Task: give the experimental result for NH2OH (solid, 298 K).
Answer: formation enthalpy -27.3 kcal/mol

Q: What formation enthalpy has been measured for PuI3 (298 K)?
A: -133 kcal/mol.

Q: What formation enthalpy has been measured for (NH4)2CrO4 (298 K)?
A: -282.6 kcal/mol.

Task: give the experimental result for RbOH (II, 298 K).
Answer: formation enthalpy -98.9 kcal/mol

Q: What formation enthalpy has been measured for NiSeO3(H2O)2 (298 K)?
A: -271.11 kcal/mol.

Q: What formation enthalpy has been measured for ZrN (298 K)?
A: -87 kcal/mol.

Q: What formation enthalpy has been measured for P2S3 (298 K)?
A: -19.2 kcal/mol.

Q: What formation enthalpy has been measured for Cr2O3 (rhombohedral, 298 K)?
A: -269.5 kcal/mol.

Q: What formation enthalpy has been measured for PrO2 (Fm-3m, CaF2 type, 298 K)?
A: -232.9 kcal/mol.

Task: give the experimental result for Pr2O3 (La2O3 type, 298 K).
Answer: formation enthalpy -436.3 kcal/mol

Q: What formation enthalpy has been measured for Fe2O3(H2O) (298 K)?
A: -267.2 kcal/mol.

Q: What formation enthalpy has been measured for RbAl(SO4)2(H2O)12 (298 K)?
A: -1448 kcal/mol.

Task: give the experimental result for CaSi2O5(H2O)2 (298 K).
Answer: formation enthalpy -750.3 kcal/mol

Task: give the experimental result for MnI2(H2O)4 (298 K).
Answer: formation enthalpy -327.5 kcal/mol

Task: give the experimental result for ScCl3 (298 K).
Answer: formation enthalpy -215 kcal/mol

Task: give the experimental result for Na2HPO4 (291 K).
Answer: formation enthalpy -414.85 kcal/mol